Values from experiment

Be (hcp, 293 K) was studied experimentally, and its heat capacity equals 17 J/(mol K).